Ba3.9984Sr0.2016Sm9.2Ti18O54 (ceramic, at 4.9 GHz) | experimental | static permittivity 80.1
RbBr (Fm-3m, NaCl structure, 200 K) | experimental | static permittivity 4.73
Ca0.28125Sr0.01875Li0.35Sm0.35TiO3 (ceramic, microwave frequency, sintered at 1250 C) | experimental | static permittivity 118.28
Ba(Zn0.3Nb0.6Ga0.05Ta0.05)O3 (ceramic, at 2.9 GHz) | experimental | static permittivity 37
MgO (microwave to millimeter-wave) | experimental | static permittivity 9.72
Na3Li2Nb5O15 (orthorhombic, along c, 298 K) | experimental | static permittivity 100
SmTaTi0.6Zr0.4O6 (ceramic, at microwave frequency) | experimental | static permittivity 28.9
BaTiO3 (film, rf sputtered at 720 C, 1.3 um thick) | experimental | static permittivity 700
TlBr | experimental | static permittivity 30
CaAl2Si2O8 (ceramic, anorthite, at microwave frequency) | experimental | static permittivity 7.4
Si3N4 (ceramic, approximate value) | experimental | static permittivity 6
NaCl (Fm-3m, halite) | experimental | static permittivity 5.9
CuO (at 100 MHz, 288 K) | experimental | static permittivity 18.1
AgBr (bromirite) | experimental | static permittivity 12.4
(PbZn0.3333Nb0.6667O3)0.92(PbTiO3)0.08 (eps33, constant stress, along poling axis) | experimental | static permittivity 7700
SrLa4Ti5O17 (ceramic, orthorhombic, at microwave frequency) | experimental | static permittivity 60.8
BeO (hexagonal) | experimental | static permittivity 6.3
Ag3AsS3 (along c) | experimental | static permittivity 21
Ba4Nd8.33ErTi18O54 (ceramic, at 4.1 GHz) | experimental | static permittivity 79.5
Gd2O3 (film, ALD film) | experimental | static permittivity 8.9
Si3N4 (ceramic, typical value) | experimental | static permittivity 8
Bi0.475Na0.4425K0.025Li0.0075Ba0.05TiO3 (ceramic, clamped, poled, along poling axis, along c) | experimental | static permittivity 444
LiGaO2 (clamped, eps22, along b) | experimental | static permittivity 6
CuCl (cubic (-43m), high frequency (clamped)) | experimental | static permittivity 8.3